composition & method & density [g/cm³] \\
\hline
KPb2(CO3)2F (P63/mmc) & experiment & 5.807 \\
Pr (293 K) & experiment & 6.75 \\
ZnS (hexagonal) & experiment & 4.075 \\
Ag0.81Ce3SnS7 (hexagonal, 298 K) & experiment & 5.126 \\
Sn (specific gravity 60F/60F) & experiment & 7.31 \\
FePTa4 (P4/mcc, Nb4CoSi type, X-ray density) & experiment & 14.45 \\
Y2BaCuO5 (Pnma, X-ray density) & experiment & 6.22 \\
Al2SiO5 (kyanite, mean specific gravity of gem material) & experiment & 3.68 \\
Al6Si2O13 (mullite, approximate average) & experiment & 3.16 \\
Pb2P2S6 (monoclinic) & experiment & 4.814 \\
Ba2Al4(CO3)4(OH)8(H2O)3 (Pnma, dresserite, calculated from X-ray cell) & experiment & 3.06 \\
KBr (Fm-3m, rock salt, X-ray density, 300 K) & experiment & 2.746 \\
Ni (specific gravity of solid metal) & experiment & 8.9 \\
Ca3(AsO4)2 (powder, amorphous powder, 298 K) & experiment & 3.62 \\
Ca2Al4Si12O32(H2O)10 (P21/m, goosecreekite) & experiment & 2.21 \\
Cu2ZnGeSe4 (tetragonal stannite, observed) & experiment & 5.5 \\
Sn2.2Bi2.52Se6 (orthorhombic, calculated from X-ray cell) & experiment & 6.828 \\
HoH3 (hexagonal) & experiment & 7.4 \\
Ti4AlN3 (hexagonal, calculated from lattice parameters) & experiment & 4.76 \\
Na5Al3F14 (chiolite) & experiment & 2.9 \\
TiN (osbornite, calculated density) & experiment & 5.4 \\
MoB2 (P6/mmm, AlB2 type) & experiment & 7.8 \\
SiO2 (tridymite, from specific gravity) & experiment & 2.26 \\
Al2Si2O5(OH)4 (Cc, dickite, calculated from X-ray cell) & experiment & 2.599 \\
Pb(OH)2 & experiment & 5.69 \\
TiB2 (ceramic, commercial armor ceramic) & experiment & 4.5 \\
La0.95Dy0.05MnO3 (Pnma, polycrystal, orthorhombic Pbnm) & experiment & 6.865 \\
InSb (293 K) & experiment & 5.789 \\
Ti50Zr15Be18Cu9Ni8 (amorphous, bulk metallic glass) & experiment & 5.12 \\
Eu4LuSn3S12 (orthorhombic, calculated from X-ray cell) & experiment & 5.595 \\
Ru (293 K) & experiment & 12.43 \\
Cr (298 K) & experiment & 7.2 \\